Experimental results

[experimental] SiC (ceramic): shear modulus = 200 GPa
[experimental] CaF2 (Hill average of single-crystal elastic constants, 298 K): shear modulus = 42.6 GPa
[experimental] Au (Fm-3m, fcc): shear modulus = 27 GPa
[experimental] BeO (ceramic, α, hexagonal, 99% pure, density 2.90 g/cm3, about 96% dense): shear modulus = 138 GPa